Values from experiment

In the laboratory, Dy (fit over 250-430 K) shows a Curie-Weiss temperature of 157 K.

According to lab measurements, Gd3Ni7B2 (P63/mmc) has a Curie-Weiss temperature of 46 K.